By experiment, one obtains for Ce (Fm-3m, fcc (A1)) a shear modulus of 12.06 GPa.
Measurements on Be (polycrystal, structural-grade sheet) yield a shear modulus of 138 GPa.
Measurements on Al (polycrystal, fcc) yield a shear modulus of 26.5 GPa.
By experiment, one obtains for Mg3.66Al0.68Si3.66O12 (majorite-pyrope garnet, 298 K) a shear modulus of 92 GPa.
Measurements on RbMnF3 (Pm-3m, cubic perovskite, Hill average of single-crystal elastic constants, 295 K) yield a shear modulus of 34.1 GPa.
By experiment, one obtains for V (Im-3m, bcc) a shear modulus of 46.4 GPa.
Measurements on Fe0.9943Mo0.0057 (minor C, Si, Mn, 0.27% Ni impurities, 298 K) yield a shear modulus of 79.92 GPa.
Measurements on Cu (polycrystal, 293 K) yield a shear modulus of 45.5 GPa.
By experiment, one obtains for W (average of experimental values, 298 K) a shear modulus of 152.12 GPa.
Measurements on GaAs (isotropic average) yield a shear modulus of 46.6 GPa.
By experiment, one obtains for Fe (isotropic-solid value) a shear modulus of 86 GPa.
Measurements on NiCo (fcc) yield a shear modulus of 69.6 GPa.
Measurements on BaTiO3 yield a shear modulus of 53 GPa.
Measurements on Ta4AlC3 (β, 413 MAX phase) yield a shear modulus of 132 GPa.
Measurements on BaB2O4 (β) yield a shear modulus of 11 GPa.
By experiment, one obtains for W (Im-3m, bcc) a shear modulus of 152 GPa.
By experiment, one obtains for KBr (Fm-3m, rock salt, Hill average of single-crystal constants, 300 K) a shear modulus of 7.86 GPa.
Measurements on Cu0.530Ni0.470 (polycrystal, 298 K) yield a shear modulus of 61.2 GPa.
Measurements on AlN (ceramic, hot-pressed, 298 K) yield a shear modulus of 137 GPa.
By experiment, one obtains for Cu (298 K) a shear modulus of 45.11 GPa.
By experiment, one obtains for CaMg(CO3)2 (dolomite, isotropic average, 298 K) a shear modulus of 45.7 GPa.
By experiment, one obtains for Cu (polycrystal, annealed) a shear modulus of 44.3 GPa.
Measurements on BaSO4 (barite) yield a shear modulus of 22.8 GPa.
Measurements on LiH (polycrystal, 7Li isotope, 298 K) yield a shear modulus of 35.6 GPa.
By experiment, one obtains for Co (298 K) a shear modulus of 78.5 GPa.
By experiment, one obtains for Zn (angle as printed, along 41.8°) a shear modulus of 27.24 GPa.
By experiment, one obtains for H2O (ice, polycrystal average from single-crystal values) a shear modulus of 3.4 GPa.
Measurements on As2Se3 (amorphous) yield a shear modulus of 8 GPa.
Measurements on Ge (Fd-3m, diamond, on (111) plane, derived from elastic constants, along in (111) plane) yield a shear modulus of 49.47 GPa.
Measurements on Ni ((111) face, ferromagnetic; relaxed modulus for {111}<11-2> slip system, derived from measured elastic constants, not polycrystal average, along [11-2]) yield a shear modulus of 68.8 GPa.
Measurements on BaF2 (Fm-3m, fluorite, Hill average of single-crystal constants, 298 K) yield a shear modulus of 25.5 GPa.
By experiment, one obtains for Fe (treated as isotropic solid) a shear modulus of 86 GPa.